Laboratory data

[experimental] La1.3Sr0.7Ca0.5Y0.5Cu2O6 (I4/mmm, ceramic, 326 structure, tetragonal, nominal composition, O2-HIP annealed): unit cell = a = 3.818 Å, c = 19.581 Å
[experimental] Si2Te3 (hexagonal superstructure cell): unit cell = a = 7.43 Å
[experimental] Tm (P63/mmc, hcp): unit cell = a = 3.52 Å, c = 5.56 Å
[experimental] Li4AmO5 (powder, Li4UO5 type, tetragonal): unit cell = a = 6.666 Å, c = 4.415 Å
[experimental] BaZnO2 (P3121, hexagonal, distorted low-quartz type): unit cell = c = 6.707 Å
[experimental] Tl2Ba2CuO6 (Tl-2201, self-flux grown, nominal oxygen content): unit cell = a = 3.87 Å
[experimental] MnSb (NiAs type): unit cell = a = 4.15 Å, c = 5.78 Å
[experimental] Na6Ca4(BeF4)6F2 (P63/m, apatite): unit cell = a = 9.247 Å, c = 6.809 Å
[experimental] NH4MnCl3 (cubic, 298 K): unit cell = a = 5.043 Å
[experimental] SrB6O10(H2O)2 (veatchite): unit cell = a = 20.81 Å, b = 11.74 Å, c = 6.63 Å
[experimental] FeSO4(H2O)7: unit cell = a = 14.02 Å, b = 6.5 Å, c = 11.01 Å
[experimental] CsMnF3 (P63/mmc, hexagonal BaTiO3 type (CsMnF3 I)): unit cell = a = 6.213 Å
[experimental] Ge0.94Mn0.06 (powder): unit cell = a = 5.668 Å
[experimental] CsPb4Bi3Te9 (orthorhombic): unit cell = a = 4.452 Å, b = 42.132 Å, c = 12.742 Å
[experimental] Nb5Ga13 (Nb5Ga13 type): unit cell = a = 3.78 Å, b = 3.78 Å, c = 40.1 Å
[experimental] Na3MgCl(CO3)2 (northupite): unit cell = a = 14.08 Å